Laboratory data

BaSO4 (298 K) was studied experimentally, and its formation enthalpy equals -1444.6 kJ/mol. Zn(ClO4)2(H2O)6 (hexagonal) was studied experimentally, and its formation enthalpy equals -2121 kJ/mol. As measured, LaAl2 (cubic, 298 K) is found to have a formation enthalpy of -151 kJ/mol. RbClO3 was studied experimentally, and its formation enthalpy equals -392.46 kJ/mol. As measured, TiC (fcc metal sublattice, 298 K) is found to have a formation enthalpy of -184 kJ/mol. As measured, CaCO3 (calcite, 298 K) is found to have a formation enthalpy of -1206.9 kJ/mol. Ag2O (298 K) was studied experimentally, and its formation enthalpy equals -30.6 kJ/mol. As measured, Mg2Si2O6 (P21/c, clinoenstatite, 298 K) is found to have a formation enthalpy of -3091.9 kJ/mol.